compound & method & refractive index \\
\hline
TiO2 (at 589.3 nm, rutile, in the basal plane) & experiment & 2.613 \\
KMg3AlSi3O10F2 (at 589 nm, fluorophlogopite, synthetic mica, middle principal value) & experiment & 1.549 \\
CaS2O6(H2O)4 (at 589 nm, trigonal) & experiment & 1.5496 \\
Ca(OH)2 (at 589 nm) & experiment & 1.574 \\
NiSO3(H2O)6 (R3, at 546 nm, hexagonal, green Hg light, in the basal plane) & experiment & 1.552 \\
Ca2B6O11(H2O)13 (P21/c, at 589 nm, inyoite, least principal value) & experiment & 1.495 \\
Cu (film, at 950 nm, thick annealed film) & experiment & 0.13 \\
KAlSiO4 (P6322, at 589 nm, kaliophilite, along c) & experiment & 1.533 \\